compound, source, melting point [°C]
S (β monoclinic), measured, 115
"NaGaGe3Se8 (monoclinic, congruent, approximate)", measured, 702
GdAl (incongruent (peritectic decomposition)), measured, 1080
"Na2SO4(H2O)10 (Glauber's salt, incongruent)", measured, 32
"PbS (cubic, approximate)", measured, 1110
Ho2GeSe5 (congruent), measured, 1060
YC (incongruent (peritectic)), measured, 1950
"Fe (approximate, high-purity vacuum-melted iron)", measured, 1540